Values from experiment

| composition | unit cell, lab-measured |
|---|---|
| CeTb4S7 (monoclinic Y5S7 type) | a = 12.893 Å, c = 11.655 Å |
| PbNa4(P3O9)2 | a = 7.268 Å, b = 8.151 Å, c = 7.851 Å |
| Ag2HgI4 (F-43m, α) | a = 6.383 Å |
| Ni3GeTe5 (hexagonal) | a = 13.408 Å, c = 16.175 Å |
| Mg3Pr (Fm-3m, BiF3 type) | a = 7.425 Å |
| AmBr3 (PuBr3 type) | a = 12.661 Å, b = 4.064 Å, c = 9.144 Å |
| Nb0.2777Ti0.636Mo0.088 (bcc, quenched from 1100 C) | a = 3.24 Å |
| Ti0.1Ir0.9 (Fm-3m, fcc) | a = 3.85 Å |
| LaPd3S4 (Pm-3n, powder, NaPt3O4 type) | a = 6.74 Å |
| TbSr2Cu2.7Mo0.3O7 (P4/mmm, 123, O7-delta) | a = 3.871 Å, c = 11.578 Å |
| CoGe2 (face-centered orthorhombic) | a = 5.681 Å, b = 5.681 Å, c = 10.811 Å |
| Co2MnSn (Fm-3m, L2_1 Heusler) | a = 5.999 Å |